Experiment gives CeN a formation enthalpy of -340 kJ/mol. Experiment gives Fe2SiO4 (Pnma, fayalite, 298.15 K) a formation enthalpy of -1440 kJ/mol. Experiments find that IrF6 (298 K) has a formation enthalpy of -580 kJ/mol. Experiments find that MgSO3(H2O)6 (298 K) has a formation enthalpy of -2820 kJ/mol. Experiments find that FeWO4 (monoclinic) has a formation enthalpy of -1190 kJ/mol. Experiments find that ThS2 (298 K) has a formation enthalpy of -626 kJ/mol. Experiments find that YSi (298 K) has a formation enthalpy of -135 kJ/mol. Experiment gives CoCl2(H2O)6 (monoclinic, 298 K) a formation enthalpy of -2130 kJ/mol. Experiments find that Ti3O5 (β, 298 K) has a formation enthalpy of -2450 kJ/mol. Experiments find that Co(NH3)4(N3)3 (trans, trans-diazidotetraammine isomer, 298 K) has a formation enthalpy of 378 kJ/mol. Experiments find that HgSO4 (298 K) has a formation enthalpy of -708 kJ/mol. Experiments find that W20O58 (monoclinic) has a formation enthalpy of -16200 kJ/mol. Experiment gives TiB2 (hexagonal) a formation enthalpy of -324 kJ/mol. Experiment gives KAs (298 K) a formation enthalpy of -103 kJ/mol. Experiment gives ZnO (zincite, 298 K) a formation enthalpy of -348 kJ/mol. Experiments find that NaUO3 (weighted average, selected value, 298.15 K) has a formation enthalpy of -1490 kJ/mol.